## IrB1.5 (monoclinic, approximate composition)
Lab-measured results
monoclinic angle β: 91 °

## Ca(NH4)2H4(P2O7)2
Lab-measured results
monoclinic angle β: 102.87 °

## Ag2AsS2 (dervillite)
Lab-measured results
monoclinic angle β: 99.55 °

## PbSeO4 (monazite type)
Lab-measured results
monoclinic angle β: 103.14 °

## Fe3Se4 (powder, monoclinic, pseudo NiAs type, 293 K)
Lab-measured results
monoclinic angle β: 91.98 °

## Ca14Nb2(Si2O7)4O6F2 (niocalite)
Lab-measured results
monoclinic angle β: 110.1 °

## FeSO4(H2O) (szomolnokite)
Lab-measured results
monoclinic angle β: 115.9 °

## PbCrO4 (crocoite)
Lab-measured results
monoclinic angle β: 102.55 °

## SnF2 (monoclinic, 293 K)
Lab-measured results
monoclinic angle β: 109.5 °

## Se3S5 (gamma-sulfur type, monoclinic, approximate composition, prepared from S:Se = 5:3)
Lab-measured results
monoclinic angle β: 124.25 °

## CaHf4O9 (powder)
Lab-measured results
monoclinic angle β: 119.47 °

## PbCuP2O7 (form I, alpha-Ca2P2O7 type)
Lab-measured results
monoclinic angle β: 90.43 °

## PbWO4 (PbWO4-III, monoclinic, high-pressure phase)
Lab-measured results
monoclinic angle β: 90.57 °

## V41Ni36Si23 (I)
Lab-measured results
monoclinic angle β: 100.3 °

## K3Ti8O17
Lab-measured results
monoclinic angle β: 95 °

## MoOF4 (monoclinic)
Lab-measured results
monoclinic angle β: 92.5 °

## Na0.33V2O5 (β)
Lab-measured results
monoclinic angle β: 109.2 °

## CaZrTi2O7 (zirconolite-2M)
Lab-measured results
monoclinic angle β: 100.38 °

## MnSO4(H2O)6 (chvaleticeite)
Lab-measured results
monoclinic angle β: 98 °

## Sr9In(PO4)7 (monoclinic, low-temperature modification, alternative cell setting with a 1804.25 pm)
Lab-measured results
monoclinic angle β: 132.93 °

## Nd3Fe24.5Cr4.5H5.0 (powder)
Lab-measured results
monoclinic angle β: 97.07 °

## CaY(CO3)2F (synchysite-(Y), natural mineral, some Ce for Y)
Lab-measured results
monoclinic angle β: 102.45 °

## SrNb2O6 (monoclinic)
Lab-measured results
monoclinic angle β: 90.2 °

## HgBi2S4 (pavonite homologue N=3)
Lab-measured results
monoclinic angle β: 118.3 °